composition & method & melting point [°C] \\
\hline
TaBr5 (Pbam, orthorhombic) & experiment & 265 \\
Ag2S (argentite) & experiment & 835 \\
Ni21P6Sn2 (Fm-3m, ordered C6Cr23 type, congruent) & experiment & 991 \\
Ca(NO3)2(H2O)4 (α, congruent, solution composition equals hydrate) & experiment & 43 \\
KClO3 (monoclinic) & experiment & 368 \\
FeSe2 (marcasite, incongruent (peritectic decomposition)) & experiment & 585 \\
TiN0.90 (δ, congruent, 47.4 at.% N, under N2 above about 1 MPa) & experiment & 3290 \\
Ta3B2 (tetragonal) & experiment & 2180 \\
TbTl3 (Pm-3m, AuCu3 type) & experiment & 950 \\
Ag & experiment & 961 \\
Mn2SiO4 (tephroite) & experiment & 1350 \\
Th3Ge2 (approximate) & experiment & 1800 \\